Experimental results

- NH4Cl (solid, sample i, 85 K): density (lab-measured) 1.6 g/cm³
- CaMgSi2O6 (diopside, at STP): density (lab-measured) 3.3 g/cm³
- Pb2Bi2S5 (cosalite): density (lab-measured) 6.8 g/cm³
- GaAs: density (lab-measured) 5.4 g/cm³
- Cu (Fm-3m, fcc, 293 K): density (lab-measured) 8.9 g/cm³
- YCo5: density (lab-measured) 7.6 g/cm³
- K2CdSn2S6 (β, monoclinic): density (lab-measured) 3.3 g/cm³
- AsS (P21/c, realgar): density (lab-measured) 3.6 g/cm³
- CaMg(SiO3)2 (diopside (monoclinic pyroxene)): density (lab-measured) 3.3 g/cm³
- V3B4 (specific gravity): density (lab-measured) 5.5 g/cm³
- Ac2O3 (P-3m1, hexagonal La2O3 type): density (lab-measured) 9.2 g/cm³
- Al2Si2O5(OH)4 (Cc, nacrite): density (lab-measured) 2.5 g/cm³
- InSeI (tetragonal, experimental density, not X-ray): density (lab-measured) 4.7 g/cm³
- Ca3Fe2(SiO4)3 (Ia-3d, andradite (demantoid), natural gem, Cr-coloured): density (lab-measured) 3.9 g/cm³
- MgSO4(H2O)5 (P-1, pentahydrite): density (lab-measured) 1.9 g/cm³
- HgS (hypercinnabar): density (lab-measured) 7.4 g/cm³
- PbSO4 (II, 288 K): density (lab-measured) 6.3 g/cm³
- Zn (printed as specific gravity): density (lab-measured) 7.1 g/cm³
- Bi2Te3 (hexagonal): density (lab-measured) 7.9 g/cm³
- CsB(OH)4(H2O)2 (I-4, α): density (lab-measured) 2.5 g/cm³
- Mg4.7Fe2.3Si8O22(OH)2 (C2/m, cummingtonite, from X-ray cell): density (lab-measured) 3.1 g/cm³
- SnS (Pnma, orthorhombic, 298 K): density (lab-measured) 5.2 g/cm³
- Ca2SiO4 (β (larnite), monoclinic): density (lab-measured) 3.3 g/cm³
- MnHAsO4(H2O) (P21/c, krautite, measured specific gravity): density (lab-measured) 3.3 g/cm³